Laboratory data

KCl (at 20400 nm, 293 K) was studied experimentally, and its refractive index equals 1.389.
Ca4Na2Al4(PO4)4O2F6(H2O)5 (at 589 nm, morinite, greatest principal value) was studied experimentally, and its refractive index equals 1.565.
ZnO (film, at 440 nm, c-axis textured sol-gel film, 298 K) was studied experimentally, and its refractive index equals 2.26.
As measured, SiO2 (amorphous, at 435.8 nm, fused silica Corning 7940) is found to have a refractive index of 1.4667.
As measured, LiNbO3 (at 633 nm, trigonal (3m), in the basal plane) is found to have a refractive index of 2.287.
Mg4Fe(OH)10Cl(H2O)3 (at 589 nm, iowaite, along c) was studied experimentally, and its refractive index equals 1.533.
SiO (at 11000 nm) was studied experimentally, and its refractive index equals 2.75.
As measured, Pb5(PO4)3Cl (at 589 nm, pyromorphite, in the basal plane, 298 K) is found to have a refractive index of 2.05.
InSb (at 193 nm, 298 K) was studied experimentally, and its refractive index equals 1.1.
As measured, KGaOCO3(H2O) (at 589 nm, middle principal value) is found to have a refractive index of 1.57.
LiF (approximate) was studied experimentally, and its refractive index equals 1.4.
Na2Si2O5 (at 589 nm, greatest principal value) was studied experimentally, and its refractive index equals 1.515.